Experimental results

Researchers measured Ge (Fd-3m, diamond, 300 K) and found that its density is 5.33 g/cm³.
When SiO2 (β-tridymite (hexagonal), form stable at 117-163 C) is measured, the density is 2.24 g/cm³.
When Sn (solid at melting point) is measured, the density is 7.1835 g/cm³.
When RhBi2 (β) is measured, the density is 11.4 g/cm³.
Researchers measured CrO3 (orthorhombic) and found that its density is 2.82 g/cm³.
Researchers measured ZrC (cubic, theoretical (fully dense)) and found that its density is 6.56 g/cm³.
When Cu (polycrystal, annealed, 98.82% Cu) is measured, the density is 8.936 g/cm³.
When SiO2 (cubic or tetragonal, 298 K) is measured, the density is 2.32 g/cm³.
When NaBePO4 (P21/c, beryllonite) is measured, the density is 2.84 g/cm³.
Researchers measured CsIO3 (P21/m, monoclinic) and found that its density is 4.83 g/cm³.
When Fe (α, 298 K) is measured, the density is 7.874 g/cm³.
When NH3OHClO4 (solid) is measured, the density is 2.07 g/cm³.